Reported measurements

| compound | melting point [K], experimental |
|---|---|
| HfC (approximate) | 4220 |
| H2O (ice I, triple point, at 4.58 Torr) | 273.16 |
| BiTe (incongruent, peritectic) | 836 |
| Ru2Ge3 (high-temperature modification, incongruent, peritectic temperature, approximate) | 1770 |
| Ga2Te3 (F-43m, α, cubic) | 1065 |
| SrSO4 (I) | 1878 |
| NH4SO3F | 518.15 |
| Mo (99.9% pure, wrought) | 2883 |
| Ac (Fm-3m) | 1320 |
| Eu (cubic) | 1099 |
| O2 (solid, approximate value) | 54.8 |
| ScN | 2922 |
| Cu2ZnGeS4 | 1376 |
| V (Im-3m, bcc) | 2160 |
| KSeCN | 425.65 |
| N2 (β (hexagonal)) | 63.1 |
| YAlO3 (perovskite) | 2223 |
| Y (β) | 1799 |
| Ag3AsS3 (R3c, proustite) | 769 |
| Cu3P (Cu3As type) | 1295 |
| Na (Im-3m, bcc) | 370 |
| Nd | 1290 |
| HgIn2Te4 | 980 |
| Fe (polycrystal, ingot iron, 99.9+% Fe) | 1808 |